Reported measurements

formula	heat capacity (measured) [J/(mol K)]
Zr (mean over range, 273 to 373 K)	26.5
MnO	46.6
SrZrO3 (298 K)	103.4
Zn (approximate)	24.2
BaO (298.15 K)	47.23
C (P63/mmc, graphite, 298.15 K)	8.536
Al (99.5% purity (1350 aluminum), 293 K)	24.3
C (diamond, 293 K)	6.31
Si (291 to 373 K)	21.3
NiO (298.15 K)	44.59
Zn (mean over 0-100 C, 273 to 373 K)	25.46
Cs (Im-3m, bcc, 298 K)	32.18
ZnSe (cubic)	49
Co (300 K)	24.83
Ni (298.15 K)	26.05
Cu2O (Cu2O type, 293 K)	63.75